compound & method & density [g/cm³] \\
\hline
Sr(Ca0.33Sb0.67)O3 (perovskite-type) & experiment & 5.611 \\
Zr2Si & experiment & 6.04 \\
HfC & experiment & 12.76 \\
Na3AlF6 (P21/c, cryolite, given as specific gravity) & experiment & 2.97 \\
PuMg2 (Fm-3m, CaF2 type) & experiment & 4.83 \\
Ac2O3 (P-3m1, hexagonal La2O3 type, X-ray density from lattice constants) & experiment & 9.19 \\
Nb3Ge0.9Te6 (orthorhombic, X-ray density, Ge content approximate (x about 0.9)) & experiment & 7.204 \\
Sr (α fcc) & experiment & 2.6 \\
Y3Al5O12 (cubic, synthetic) & experiment & 4.57 \\
Co2SiO4 (Pnma, olivine, from X-ray cell) & experiment & 4.719 \\
PbFe3(AsO4)(SO4)(OH)6 (R-3m, beudantite, X-ray density) & experiment & 4.49 \\
Te (printed as specific gravity) & experiment & 6.26 \\
Ga (Cmce, orthorhombic, 302.8 K) & experiment & 5.9037 \\
FeTiO3 (R-3, ilmenite, from specific gravity) & experiment & 4.7 \\
SrSO4 (celestite, given as specific gravity) & experiment & 3.95 \\
DyB66 (theoretical density) & experiment & 2.71 \\